Experimental results

Se (along c, 173.2 K) | measured | thermal conductivity 6.8 W/(m K)
Yb (polycrystal, 200 K) | measured | thermal conductivity 21 W/(m K)